Experiments find that SnAs has a melting point of 610 °C.
Experiments find that Mg2Al4Si5O18 has a melting point of 1470 °C.
Experiment gives Au0.687Ag0.313 a melting point of 1036 °C.
Experiments find that SnS (orthorhombic) has a melting point of 881 °C.
Experiments find that KNO3 has a melting point of 334.3 °C.
Experiment gives ZrC a melting point of 3532 °C.
Experiment gives Ca3MgSi2O8 (merwinite) a melting point of 1550 °C.
Experiments find that MoS2 has a melting point of 1750 °C.
Experiments find that HBr (solid) has a melting point of -88.6 °C.
Experiment gives HClO4 (solid) a melting point of -101.2 °C.
Experiments find that B (uncertainty ±100 C) has a melting point of 2100 °C.
Experiments find that EuS (approximate) has a melting point of 2400 °C.
Experiment gives HBO2 (II, monoclinic) a melting point of 200.9 °C.
Experiment gives Ca(NO3)2(H2O)4 (α, congruent) a melting point of 42.7 °C.
Experiments find that LiDy(SO4)2 (incongruent) has a melting point of 710 °C.
Experiment gives ZnGeAs2 (or peritectic or liquidus temperature) a melting point of 875 °C.